Experimental results

Pt (Fm-3m, fcc) | experimental | vacancy migration energy 1.43 eV
NiO (for Ni) | experimental | vacancy migration energy 1.58 eV
Ge (uncharged vacancy, 420 to 620 K) | experimental | vacancy migration energy 0.52 eV
Si (neutral vacancy, cryogenic temperatures) | experimental | vacancy migration energy 0.45 eV
Ni (approximate value) | experimental | vacancy migration energy 1 eV
KBr (for K) | experimental | vacancy migration energy 0.667 eV
LiF (Fm-3m, rocksalt, for Li) | experimental | vacancy migration energy 0.66 eV
NaCl (for Na) | experimental | vacancy migration energy 0.71 eV